As measured, SbSI (ferroelectric, to paraelectric phase, 119 K) is found to have a transition pressure of 4.54 kbar.
Sn (resistance transition, 298 K) was studied experimentally, and its transition pressure equals 100 kbar.
As measured, Si (on increasing pressure) is found to have a transition pressure of 133 kbar.
Fe2SiO4 (Pnma, olivine, to spinel structure, 873 K) was studied experimentally, and its transition pressure equals 38 kbar.
CaCO3 (R-3c, calcite, to aragonite, 273 K) was studied experimentally, and its transition pressure equals 3.4 kbar.
CdTe (to rock salt structure, approximate) was studied experimentally, and its transition pressure equals 30 kbar.
NaNO2 (Imm2, 312 K) was studied experimentally, and its transition pressure equals 10 kbar.
CrS (C2/c, monoclinic, to metallic phase, 298 K) was studied experimentally, and its transition pressure equals 24 kbar.